Reported measurements

- SiC (P63mc, 4H, along c): electron mobility (experimental) 650 cm²/(V s)
- TiO2 (film, 1e+19 carriers per cm³, anatase, n-type, e-beam evaporated, annealed above 400 °C): electron mobility (experimental) 3 cm²/(V s)
- GaAs (7.7e+16 carriers per cm³, n-type, compensated, neutron-transmutation doped, annealed 830 C, Hall, 298 K): electron mobility (experimental) 3960 cm²/(V s)
- Hg0.775Cd0.225Te (film, 3.7e+14 carriers per cm³, n-type, Hg-annealed epilayer, Hall, 77 K): electron mobility (experimental) 111000 cm²/(V s)
- PbTe (rock salt, 300 K): electron mobility (experimental) 1730 cm²/(V s)
- GaAs (film, 2e+18 carriers per cm³, n-type, Ge-doped, MBE, Hall, 300 K): electron mobility (experimental) 1000 cm²/(V s)
- In2O3 (film, 2.3e+20 carriers per cm³, Sn-doped, Sn/In 0.023): electron mobility (experimental) 18.5 cm²/(V s)
- Pb0.846Ag0.004Sn0.15Se (Fm-3m, 2.1e+19 carriers per cm³, rock-salt, n-type, Sb-doped, Ag counter-doped, Hall, 298 K): electron mobility (experimental) 473 cm²/(V s)
- Ga0.47In0.53As (low-field, very pure material, approximate, 300 K): electron mobility (experimental) 12000 cm²/(V s)
- InSb (cubic, 300 K): electron mobility (experimental) 80000 cm²/(V s)
- AgCl (50 K): electron mobility (experimental) 2600 cm²/(V s)
- CdS (film, 1% In-doped evaporated film on mica, Cd:S = 1.5:1): electron mobility (experimental) 30 cm²/(V s)
- CdTe (film, 4e+10 carriers per cm³, as-deposited sputtered film, undoped, Hall): electron mobility (experimental) 26.8 cm²/(V s)
- ZnO (1e+14 carriers per cm³, approximate value, bulk, weakly n-type, Li-doped (3e16 cm-3), 298 K): electron mobility (experimental) 150 cm²/(V s)
- ZnO (film, hexagonal, 1% B doped, n-type, spray-pyrolysed polycrystalline film, Hall, 298 K): electron mobility (experimental) 15.32 cm²/(V s)
- TiO2 (P42/mnm, film, rutile, polycrystalline film): electron mobility (experimental) 0.1 cm²/(V s)
- GaAs (F-43m, 1e+18 carriers per cm³, zincblende, 298 K): electron mobility (experimental) 2000 cm²/(V s)
- InN (film, 5.8e+18 carriers per cm³, MOVPE at atmospheric pressure, 298 K): electron mobility (experimental) 730 cm²/(V s)
- CdSe (semi-insulating, vapour-grown, drift, 298 K): electron mobility (experimental) 720 cm²/(V s)
- GaP0.8As0.2 (1.3e+18 carriers per cm³, Te and Zn doped, 125 K): electron mobility (experimental) 80 cm²/(V s)
- InSb (bulk, approximate value, 300 K): electron mobility (experimental) 78000 cm²/(V s)
- GaAs (film, n-type, peak mobility, highest of MBE layers, 28 to 40 K): electron mobility (experimental) 402000 cm²/(V s)
- ZnO (film, 3e+20 carriers per cm³, Al-doped, sputtered at 15 W, Hall, 298 K): electron mobility (experimental) 6.93 cm²/(V s)
- CdP4 (monoclinic): electron mobility (experimental) 150 cm²/(V s)
- GaAs (film, 1.6e+14 carriers per cm³, n-type, vapor phase epitaxial, Hall, 300 K): electron mobility (experimental) 8160 cm²/(V s)
- Al0.09Ga0.91N (5e+18 carriers per cm³, n-type, Hall, 298 K): electron mobility (experimental) 35 cm²/(V s)
- Mg2Sn0.765Ge0.22Sb0.015 (polycrystal, 1.8e+20 carriers per cm³, n-type, Sb-doped, hot-pressed, Hall): electron mobility (experimental) 72.6 cm²/(V s)
- ZnO (film, 7.1e+19 carriers per cm³, Al-doped, aerosol-assisted CVD from methanol and toluene): electron mobility (experimental) 0.3 cm²/(V s)
- Si (very pure, drift, 290 K): electron mobility (experimental) 1350 cm²/(V s)
- InAs0.23Sb0.77 (film, 3e+16 carriers per cm³, Zn-doped layer, n-type conduction at 300 K, on InSb buffer, Hall, 300 K): electron mobility (experimental) 36000 cm²/(V s)
- Ga0.47In0.53As (film, n-type, Se-doped 1e16 to 1e18 cm-3, on semi-insulating InP:Fe, 77 K): electron mobility (experimental) 27000 cm²/(V s)
- Cd2SnO4 (Fd-3m, film, 5.5e+20 carriers per cm³, spinel, polycrystalline, pulsed laser deposited at 500 C in O2, Hall, 298 K): electron mobility (experimental) 28.7 cm²/(V s)